compound	resistivity (measured) [μΩ cm]
Pt (1400 K)	44.5
Ir (600 K)	11.2
Ir (electrical conductivity, 300 K)	5.26
Pd (printed as electrical conductivity)	10.8
TiSi2 (Cmcm, film, C49)	65
Sn (β, 273 K)	10.1
Ti (polycrystal, 150 K)	16.7
Zn (100 K)	1.61
Ni (99% Ni)	7
Pb (Fm-3m, fcc)	20.7
C8K (stage 1, in the basal plane, 300 K)	10
Rb (heading says room temperature, text says near 0 C)	12
TiB2 (P6/mmm, AlB2 type, at liquid air temperature)	3.7
Fe40Cr17Ni43 (normalized state, short-range ordered)	95.6
Pt (99.99+% pure, 293 K)	10.5
Mg (conductivity, 298 K)	4.44
Rb (Im-3m, bcc, 273 K)	11.6
Co (α (hcp), 293 K)	6.67
Au (293 K)	2.42
Zr (273 K)	38.6
Mo (bcc, 298 K)	5
Fe0.942Si0.058 (3 wt% Si grain-oriented steel)	48
TiSi2 (film, typical value for thermally formed silicide)	15
Cu (100 K)	0.35
Ca (electrical conductivity, high-purity, approximate, 300 K)	3.16
Al (printed as electrical conductivity, 293 K)	2.65
Ni0.7Fe0.3 (composition converted from weight percent)	19.95
Fe0.412Ni0.588 (40 wt% Fe, 400 K)	34
Mo (300 K)	5.52
Na0.314Pb0.686 (β, 473 K)	119
PrB6 (Pm-3m, CaB6 type)	20
Co2Cr0.6Fe0.4Al (Pm-3m, film, B2, epitaxial (110) on a-plane Al2O3)	230